composition, source, Pockels coefficient [pm/V]
"ZnO (at 400 nm, r51, 295 K)", experimental, -3.1